Measured properties

composition, source, elastic constant C12 [GPa]
"NaCl (Fm-3m, NaCl type, adiabatic, 300 K)", measured, 12.88